Measured properties

compound & method & unit cell \\
\hline
NH4HSO4 (paraelectric monoclinic, above -3 C) & experiment & a = 14.51 Å, b = 4.54 Å, c = 14.9 Å \\
TlCl (cubic) & experiment & a = 3.84 Å \\
CaNiN (P42/mmc) & experiment & a = 3.58 Å, c = 7.01 Å \\
Ca4IrO6 (R-3c, K4CdCl6 type) & experiment & a = 9.3 Å, c = 11.09 Å \\
Al3Nb (I4/mmm, polycrystal, D0_22, about 0.6 at.% Ni dissolved) & experiment & a = 3.84 Å, c = 8.6 Å \\
TiBr3 (R-3, BiI3 type) & experiment & a = 6.46 Å \\
KHS (Fm-3m, B1, high-temperature phase above 170 C) & experiment & a = 6.68 Å \\
CdGeO3 (orthorhombic perovskite) & experiment & a = 5.21 Å, b = 5.25 Å, c = 7.43 Å \\
SiO2 (P42/mnm, stishovite) & experiment & a = 4.18 Å, c = 2.67 Å \\
MgSiO3 (high clinoenstatite, triclinic) & experiment & a = 10 Å, b = 8.93 Å \\
BaAl2Si2O8 (paracelsian, given as c sin beta, beta 90±0.5 deg) & experiment & c = 8.58 Å \\
Cu2Ge0.5Sn0.5Se3 (cubic) & experiment & a = 5.61 Å \\
CeO2 (cubic) & experiment & a = 5.41 Å \\
(NH4)2MoO3F2 (orthorhombic) & experiment & a = 6.36 Å, b = 7.49 Å, c = 11.1 Å \\
Mg0.82Fe1.18SiO4 (olivine) & experiment & a = 4.8 Å, b = 10.39 Å, c = 6.06 Å \\
PdSn2 (Ce type) & experiment & a = 6.48 Å, c = 12.15 Å \\
Te (hexagonal) & experiment & a = 4.44 Å, c = 5.91 Å \\
ErCoGe (TiNiSi type) & experiment & a = 6.82 Å, b = 4.18 Å, c = 7.25 Å \\
YNiO3 (orthorhombic) & experiment & a = 5.18 Å, b = 5.52 Å, c = 7.42 Å \\
YBa2Cu3O7 (Y-123) & experiment & a = 3.82 Å, b = 3.88 Å, c = 11.7 Å \\
Pb5Sb4S11 (α, boulangerite, monoclinic) & experiment & c = 8.08 Å \\
Re (P63/mmc, hcp (A3), 293 K) & experiment & a = 2.76 Å, c = 4.45 Å \\
(NH4)2Mo2O7 (triclinic) & experiment & a = 7.95 Å, b = 7.28 Å, c = 7.27 Å \\
Fe2C (P63/mmc, ε) & experiment & a = 2.79 Å, c = 4.36 Å \\